compound, source, work function [eV]
La, measured, 3.4